Experimental results

Experiments find that Fe2C (epsilon carbide, hcp, 0 K) has a saturation moment per atom of 1.15 μB.

Experiment gives MnSi1.7 a saturation moment per atom of 0.00444 μB.

Experiments find that Zn0.7Mn0.15Co0.15O (film) has a saturation moment per atom of 0.0285 μB.

Experiments find that Ti2FeRu4RhB2 (P4/mbm, at 7 T, 5 K) has a saturation moment per atom of 0.06 μB.

Experiment gives Ni (Fm-3m, film, fcc, strained 40 Å layer between Cu layers on Si(001), 298 K) a saturation moment per atom of 0.54 μB.

Experiment gives NdCo4B (P6/mmm) a saturation moment per atom of 0.98 μB.

Experiment gives PbFe12O19 (P63/mmc, magnetoplumbite, low temperature) a saturation moment per atom of 0.613 μB.

Experiments find that Sr1.4La0.4Ba0.2FeMoO6 (Fm-3m, polycrystal, cubic double perovskite, 16.5% Fe/Mo antisite disorder) has a saturation moment per atom of 0.25 μB.

Experiments find that NdNi0.67Si1.33 (P6/mmm, AlB2 type) has a saturation moment per atom of 0.333 μB.

Experiment gives Cu2MnSn (L21, spontaneous magnetisation at 4.2 or 5 K) a saturation moment per atom of 1.03 μB.

Experiment gives MgAl0.3Fe1.7O4 (Fd-3m, spinel, furnace cooled, 110 K) a saturation moment per atom of 0.116 μB.

Experiments find that LaMg0.2Ni0.8FeO4 (Pnma, powder, CaFe2O4 type, extrapolated to 0 K and infinite field) has a saturation moment per atom of 0.0334 μB.

Experiment gives MnFe2O4 (spinel, extrapolated to 0 K, 0 K) a saturation moment per atom of 0.657 μB.

Experiment gives Co (P63/mmc, hcp, from saturation magnetisation at 0 K) a saturation moment per atom of 1.7 μB.

Experiment gives Zn0.95Co0.05O (film, PLD film on R-cut sapphire) a saturation moment per atom of 0.065 μB.

Experiments find that Ni2Mn1.32Co0.08In0.6 (at 5 T, martensitic state, 5 K) has a saturation moment per atom of 0.455 μB.